{"formula": "ZrB (cubic, extra diffraction lines present)", "source": "experimental", "superconducting temperature [K]": 3.4}
{"formula": "Tl0.5Pb0.5Sr2CaCu2O7 (Tl1212, approximate)", "source": "experimental", "superconducting temperature [K]": 80}